## AlFe (1200 K)
Lab-measured results
linear thermal expansion coefficient: 21.8 10⁻⁶/K